composition, source, thermal conductivity [W/(m K)]
Yb3Al5O12 (1400 K), measured, 2.05
"Al6Si2O13 (ceramic, mullite, 3-10% porosity, 1273 K)", measured, 3.3
"C (Fd-3m, diamond, isotopically enriched 12C, 298 K)", measured, 3000
"NiO (compact, 500 K)", measured, 9.62
"Al2O3 (ceramic, 99.5% Al2O3 substrate, 293 K)", measured, 35
SiC (film), measured, 68
"SiO2 (amorphous, film, PECVD interlevel dielectric)", measured, 1
"SiO2 (quartz, in the basal plane, 620 K)", measured, 3.33
"Al2O3 (ceramic, sintered, 0% porosity, 1100 K)", measured, 7
"C (Fd-3m, diamond, natural type Ia, approximate value)", measured, 1000
"Au (Fm-3m, fcc, 293 K)", measured, 297
Pt (273 to 373 K), measured, 69.036
TiO2 (tetragonal), measured, 8
"La(Al0.25Mg0.5Ta0.25)O3 (perovskite, approximate)", measured, 2
"SiC (ceramic, pressureless sintered, 3.00-3.12 g/cm3)", measured, 92.11
Mn (800 K), measured, 12